Measurements on Gd2Ti2O7 (ceramic, pyrochlore, oxygen content 7±delta, 323 to 1273 K) yield a linear thermal expansion coefficient of 11 10⁻⁶/K.
Measurements on U (293 K) yield a linear thermal expansion coefficient of 14 10⁻⁶/K.
By experiment, one obtains for TbB6 (293 to 1073 K) a linear thermal expansion coefficient of 7.8 10⁻⁶/K.
Measurements on Al2O3 (ceramic, 99.5% pure, 3.89 g/cm3, 298 to 873 K) yield a linear thermal expansion coefficient of 7.5 10⁻⁶/K.
By experiment, one obtains for KCl (Fm-3m, rock-salt) a linear thermal expansion coefficient of 38 10⁻⁶/K.
By experiment, one obtains for Ag (Fm-3m, fcc, 290 K) a linear thermal expansion coefficient of 19 10⁻⁶/K.
Measurements on SnO2 (298 K) yield a linear thermal expansion coefficient of 3.4 10⁻⁶/K.
By experiment, one obtains for Y3Al5O12 (Nd-doped) a linear thermal expansion coefficient of 6.9 10⁻⁶/K.
Measurements on Fe (ferrite (bcc), mean coefficient) yield a linear thermal expansion coefficient of 14 10⁻⁶/K.
Measurements on Ti2AlC (along a) yield a linear thermal expansion coefficient of 7.1 10⁻⁶/K.
By experiment, one obtains for CaMoO4 (I41/a, powder, scheelite, along c, 303 K) a linear thermal expansion coefficient of 12 10⁻⁶/K.
Measurements on Y3Al5O12 (cubic, Nd-doped laser crystal) yield a linear thermal expansion coefficient of 6.9 10⁻⁶/K.
By experiment, one obtains for W (recommended value, 293 K) a linear thermal expansion coefficient of 4.5 10⁻⁶/K.
By experiment, one obtains for TiO2 (Pbca, polycrystal, brookite) a linear thermal expansion coefficient of 11 10⁻⁶/K.
Measurements on Y3Al5O12 (cubic) yield a linear thermal expansion coefficient of 7.7 10⁻⁶/K.
Measurements on Na3.4Zr2Si2.4P0.6O12 (NaSICON, along c, 298 to 1273 K) yield a linear thermal expansion coefficient of 16 10⁻⁶/K.
Measurements on Zn (along c, 298 K) yield a linear thermal expansion coefficient of 61 10⁻⁶/K.
By experiment, one obtains for BeO (99.5% pure) a linear thermal expansion coefficient of 6 10⁻⁶/K.
Measurements on I (along a, 293 K) yield a linear thermal expansion coefficient of 133 10⁻⁶/K.
By experiment, one obtains for TiB2 (573 to 1273 K) a linear thermal expansion coefficient of 8.6 10⁻⁶/K.
By experiment, one obtains for SiO2 (amorphous, film, thermally grown oxide) a linear thermal expansion coefficient of 0.35 10⁻⁶/K.
Measurements on ZrSiO4 (ceramic, mean coefficient, 293 to 1273 K) yield a linear thermal expansion coefficient of 5 10⁻⁶/K.
By experiment, one obtains for CeS a linear thermal expansion coefficient of 12 10⁻⁶/K.
Measurements on Ti (polycrystal, commercially pure, JIS grade 2, 298 K) yield a linear thermal expansion coefficient of 8.4 10⁻⁶/K.
By experiment, one obtains for Np (P4/nmm, β, along a, 551 to 803 K) a linear thermal expansion coefficient of 64 10⁻⁶/K.
Measurements on Gd3Sc2Ga3O12 (Ia-3d, garnet) yield a linear thermal expansion coefficient of 7.4 10⁻⁶/K.
Measurements on Se (amorphous, approximate) yield a linear thermal expansion coefficient of 47 10⁻⁶/K.
By experiment, one obtains for Lu (P63/mmc, A3 (hP2), in the basal plane, 297 K) a linear thermal expansion coefficient of 4.8 10⁻⁶/K.
Measurements on Ni (973 to 1073 K) yield a linear thermal expansion coefficient of 18 10⁻⁶/K.
By experiment, one obtains for Al (773 K) a linear thermal expansion coefficient of 30 10⁻⁶/K.
Measurements on CeSn3 (provisional reference values, 500 K) yield a linear thermal expansion coefficient of 20 10⁻⁶/K.
Measurements on Al2O3 (ceramic, hot-pressed, typical value) yield a linear thermal expansion coefficient of 9 10⁻⁶/K.